Laboratory data

Ga2Te3 (zinc blende) | measured | band gap 1.4 eV
Rb2ZnSn3S8 (α, triclinic) | measured | band gap 2.9 eV
Al2O3 (γ, approximate value) | measured | band gap 7.5 eV
KF (Fm-3m, cubic NaCl) | measured | band gap 11.0 eV
B (α-rhombohedral) | measured | band gap 2.0 eV
GaSb (direct) | measured | band gap 0.8 eV
ZnO (host lattice of ZnO:Zn phosphor) | measured | band gap 3.4 eV
CuAlSe2 (continuum of A (Γ4) exciton series, exciton reflectivity, 10 K) | measured | band gap 2.8 eV
NaCl (approximate, from Wannier-Mott exciton series limit) | measured | band gap 8.8 eV
KTaO3 | measured | band gap 3.5 eV
La2O3 (indirect, approximate value) | measured | band gap 6.0 eV
K0.3MoO3 (Peierls gap 2Δ of charge-density-wave state) | measured | band gap 0.1 eV
InSe (approximate) | measured | band gap 1.2 eV
C (diamond, 600 K) | measured | band gap 5.4 eV
GaP (p-type) | measured | band gap 2.2 eV
Ga0.22In0.78P | measured | band gap 1.5 eV
SnSe (α) | measured | band gap 0.9 eV
GaAs (direct, Varshni fit extrapolated to 0 K, photoreflectance, 0 K) | measured | band gap 1.5 eV
PtSb2 (Pa-3, pyrite, little temperature dependence up to room temperature) | measured | band gap 0.1 eV
InAs (cubic, 293 K) | measured | band gap 0.4 eV
Rb3(AlS2)3(GeS2)7 | measured | band gap 3.1 eV
Ga0.5In0.5P (film, completely disordered alloy, grown by MOCVD, 300 K) | measured | band gap 1.9 eV
CdSe (0 K) | measured | band gap 1.8 eV
GaAs (film, absorption edge of solar sub-cell junction, external quantum efficiency, 353 K) | measured | band gap 1.4 eV
CaFe2O4 (orthorhombic) | measured | band gap 1.9 eV
Hg0.704Cd0.296Te (n-type, zero-field extrapolation of magneto-optical fan chart, two-photon magnetoabsorption, 7 K) | measured | band gap 0.2 eV
CsLaGeS4 (orthorhombic) | measured | band gap 3.6 eV
CdSe (P63mc, wurtzite, direct, low temperature, transmission and reflectivity) | measured | band gap 1.8 eV
Li3AlN2 (direct) | measured | band gap 4.4 eV
CuBr (cubic) | measured | band gap 3.1 eV
AgGaSe2 (I-42d, direct) | measured | band gap 1.8 eV
CuCl (direct) | measured | band gap 3.4 eV